## Al (printed as conductivity, 293 K)
Experimental results
resistivity: 2.78 μΩ cm

## Cu0.893Ni0.107 (293 K)
Experimental results
resistivity: 15 μΩ cm

## Nd (polycrystal, α, 298 K)
Experimental results
resistivity: 64.3 μΩ cm

## SrRuO3 (film, sputtered epitaxial film, 298 K)
Experimental results
resistivity: 340 μΩ cm

## Al (293 K)
Experimental results
resistivity: 2.6548 μΩ cm

## Fe0.923Si0.077 (4 wt% Si, non-oriented)
Experimental results
resistivity: 60 μΩ cm

## Fe (α, bcc, 293 K)
Experimental results
resistivity: 9.71 μΩ cm

## Al (polycrystal, well annealed, 293 K)
Experimental results
resistivity: 2.6 μΩ cm

## Hf (P63/mmc, hcp, 273 K)
Experimental results
resistivity: 30 μΩ cm

## Cu0.787Ni0.213 (alloy, composition converted from wt%, 300 K)
Experimental results
resistivity: 25.72 μΩ cm

## Pt0.7771Ru0.1765Ir0.0464
Experimental results
resistivity: 43.6 μΩ cm

## Sb (273 K)
Experimental results
resistivity: 43 μΩ cm

## Au0.6837Pd0.3163 (400 K)
Experimental results
resistivity: 13.93 μΩ cm

## Au (ideal, residual resistivity subtracted, 295 K)
Experimental results
resistivity: 2.2 μΩ cm

## C (graphite, natural crystal, in the basal plane, 293 K)
Experimental results
resistivity: 41 μΩ cm

## Pd (polycrystal, 573.2 K)
Experimental results
resistivity: 21 μΩ cm

## Zr (α (hcp), 293 K)
Experimental results
resistivity: 40.5 μΩ cm

## Fe0.592Ni0.408 (300 K)
Experimental results
resistivity: 58.2 μΩ cm

## Cu (293 K)
Experimental results
resistivity: 1.754 μΩ cm

## Bi (in the basal plane, 293 K)
Experimental results
resistivity: 116 μΩ cm

## Sr (Fm-3m, FCC, 298 K)
Experimental results
resistivity: 13 μΩ cm

## Pt0.979W0.021 (2 wt% W alloy, 293 K)
Experimental results
resistivity: 21.5 μΩ cm

## MgAl
Experimental results
resistivity: 38 μΩ cm

## Pb (Fm-3m, fcc)
Experimental results
resistivity: 19 μΩ cm

## Mo0.819Re0.181 (1473 K)
Experimental results
resistivity: 60.1 μΩ cm

## Sn (tetragonal, in the basal plane, 298 K)
Experimental results
resistivity: 9.05 μΩ cm

## Re (P63/mmc, hcp (A3), 1273 K)
Experimental results
resistivity: 76.5 μΩ cm

## W (electrical conductivity, 273 K)
Experimental results
resistivity: 5 μΩ cm

## Li (ideal pure strain-free limit, residual resistivity subtracted, 273 K)
Experimental results
resistivity: 8.5 μΩ cm

## W (1023 K)
Experimental results
resistivity: 25.5 μΩ cm

## Cu (conductivity, zero frequency, 298 K)
Experimental results
resistivity: 1.72 μΩ cm

## LaN (298 K)
Experimental results
resistivity: 100 μΩ cm